composition	unit cell (measured)
Mn(H2O)6Th(NO3)6(H2O)2	a = 9.08 Å, b = 8.75 Å, c = 13.61 Å
Sr(Ca0.5W0.5)O3 ((NH4)3FeF6 type)	a = 8.2 Å
LiNbO2 (powder, hexagonal)	a = 2.906 Å, c = 10.447 Å
IrMnSb (F-43m, C1_b half-Heusler, 298 K)	a = 6.164 Å
Ni50Mn30Ga20 (7M (14M) martensite, 298 K)	a = 4.219 Å, b = 5.6 Å
Na2RbC60 (simple cubic)	a = 14.092 Å
(LaS)1.20CrS2 (CrS2 (H) subcell of misfit layer compound)	a = 5.936 Å, b = 3.435 Å, c = 11.045 Å
Zn(H2O)6SnF6 (J6_1 type)	a = 9.73 Å, c = 10.21 Å